Experimental results

Experiments find that Mo (for Mo, 2063 to 2428 K) has a diffusion prefactor D0 of 0.38 cm²/s.